Measured properties

In the laboratory, CaMgSi2O6 (C2/c, diopside, to O1 site, for Ca-O) shows a bond length of 2.374 Å.

According to lab measurements, Si3N4 (for Si-N) has a bond length of 1.75 Å.

In the laboratory, NaBiO3 (first coordination sphere of two-shell fit, for Bi-O) shows a bond length of 2.13 Å.

In the laboratory, KCl (Fm-3m, NaCl type (B1), for K-Cl) shows a bond length of 3.139 Å.

According to lab measurements, Li13Sn5 (P-3m1, shortest, for Li-Sn) has a bond length of 2.8 Å.

According to lab measurements, CdTe (for Cd-Te, 300 K) has a bond length of 2.8 Å.

According to lab measurements, Yb2Fe3O7 (P63/mmc, Fe(1) site, single T layer, apical O(1), for Fe-O) has a bond length of 1.92 Å.

According to lab measurements, LiBr (for Li-Br) has a bond length of 2.747 Å.

According to lab measurements, Ni81B19 (amorphous, for B-Ni) has a bond length of 2.11 Å.

According to lab measurements, In2CdS4 (spinel, for Cd-S) has a bond length of 2.56 Å.

In the laboratory, PbBi2S4 (galenobismuthite, shortest Bi-S distance, for Bi-S) shows a bond length of 2.63 Å.

In the laboratory, Zr(MoO4)2 (P-31c, high-temperature, shortest Zr-O, Zr(2)-O(3), for Zr-O) shows a bond length of 2.081 Å.

According to lab measurements, ThSe2 (Pnma, powder, PbCl2 type, shortest of nine Th-Se distances, for Th-Se) has a bond length of 2.86 Å.

In the laboratory, Y3Fe5O12 (Ia-3d, garnet, octahedral (a) site Fe, for Fe-O) shows a bond length of 2.01 Å.

In the laboratory, KSbClF3 (shortest of three Sb-F bonds, for Sb-F) shows a bond length of 1.94 Å.

In the laboratory, BN (cubic, for B-N) shows a bond length of 1.57 Å.